Experimental results

Experiments find that Si (400 K) has a thermal conductivity of 99 W/(m K).

Experiment gives AlSb (p-type, 80 K) a thermal conductivity of 210 W/(m K).

Experiment gives Pr (194 K) a thermal conductivity of 11 W/(m K).

Experiment gives Al a thermal conductivity of 223 W/(m K).

Experiment gives Al2Si4O10(OH)2 (pyrophyllite, perpendicular to cleavage plane, average, along c) a thermal conductivity of 1.15 W/(m K).

Experiment gives Ir (373 K) a thermal conductivity of 144.7 W/(m K).

Experiments find that LiYF4 (along a, 298 K) has a thermal conductivity of 5.3 W/(m K).

Experiment gives Bi2Te3 (polycrystal, arc-melted, nanostructured, 365 K) a thermal conductivity of 1.2 W/(m K).

Experiments find that La0.18Y1.82O3 (ceramic, cubic, 973 K) has a thermal conductivity of 3.95 W/(m K).

Experiment gives Si3N4 (ceramic, hot-pressed 1900 °C, 4 wt% Y2O3 additive, 298 K) a thermal conductivity of 20 W/(m K).

Experiment gives Al (99.75% pure, 573 K) a thermal conductivity of 222 W/(m K).

Experiment gives Mg2Sn (155 K) a thermal conductivity of 16 W/(m K).

Experiments find that Ni0.619Cu0.381 (composition read as wt%, 293 K) has a thermal conductivity of 22 W/(m K).

Experiments find that Zr (573 K) has a thermal conductivity of 18.8 W/(m K).

Experiment gives TiO2 (P42/mnm, rutile, bulk, 373 K) a thermal conductivity of 6.531 W/(m K).

Experiment gives U (Im-3m, γ, 1054 K) a thermal conductivity of 50.5 W/(m K).